Reported measurements

[experimental] Ti3Al (300 K): formation enthalpy = -100 kJ/mol
[experimental] Mg2Pb (Fm-3m, CaF2 type (C1), 298 K): formation enthalpy = -50 kJ/mol
[experimental] KH2AsO4 (I-42d, tetragonal, 298 K): formation enthalpy = -1140 kJ/mol
[experimental] BeSeO4: formation enthalpy = -947 kJ/mol
[experimental] Sm2O3 (cubic): formation enthalpy = -1830 kJ/mol
[experimental] Al2Te3 (defect wurtzite, 298 K): formation enthalpy = -326 kJ/mol
[experimental] KHCO3 (298 K): formation enthalpy = -963 kJ/mol
[experimental] CeCl3(H2O)7 (298 K): formation enthalpy = -3170 kJ/mol
[experimental] BaSiO3 (298 K): formation enthalpy = -1620 kJ/mol
[experimental] BeSO4(H2O)4 (tetragonal, 298.15 K): formation enthalpy = -2420 kJ/mol
[experimental] MnO (298 K): formation enthalpy = -385 kJ/mol
[experimental] MnAl2O4 (cubic, 298 K): formation enthalpy = -2100 kJ/mol
[experimental] CaF2 (298 K): formation enthalpy = -1220 kJ/mol
[experimental] Sm(IO3)3 (298 K): formation enthalpy = -1380 kJ/mol
[experimental] FeS2 (pyrite, 298 K): formation enthalpy = -172 kJ/mol
[experimental] ZnSO4 (rhombic, 298 K): formation enthalpy = -981 kJ/mol
[experimental] Ti7O13 (298 K): formation enthalpy = -6180 kJ/mol
[experimental] Ag2MoO4: formation enthalpy = -839 kJ/mol
[experimental] Na4V2O7 (298 K): formation enthalpy = -2920 kJ/mol
[experimental] ZnSeO3 (α, approximate, derived from dissolution enthalpy, 298 K): formation enthalpy = -637 kJ/mol
[experimental] K2O (cubic, 298.15 K): formation enthalpy = -363 kJ/mol
[experimental] CoFe2O4 (298 K): formation enthalpy = -1090 kJ/mol